Laboratory data

composition & method & Young's modulus [GPa] \\
\hline
TiSi2 (293 K) & experiment & 272 \\
Tl (P63/mmc, hcp) & experiment & 7.85 \\